Experimental results

formula	Seebeck coefficient (measured) [μV/K]
GdB66 (1.5e+15 carriers per cm³, 300 K)	390
Al (average over 0-100 C, 273 to 373 K)	-1.3
Cr (100 K)	5
GdC2 (I4/mmm, polycrystal, CaC2 type, 293 K)	-1.8
Cu5LuSe4 (8.7e+19 carriers per cm³, hexagonal)	206
CoSbS (4.8e+18 carriers per cm³, undoped, n-type, 298 K)	-459
VO2 (high-temperature metallic, along c)	-23.1
CuTi2S4 (Fd-3m, spinel, 298 K)	-11.8
TlSr2.5Er0.5Cu2O7 (P4/mmm, 1212, 0.24 holes per Cu, 290 K)	39
Ni60Zr40 (amorphous)	2
Mg3Sb2 (polycrystal, 8.7e+17 carriers per cm³, n-type, spark plasma sintered, 298 K)	-550
Pd80Si20 (amorphous, 273 K)	-1.8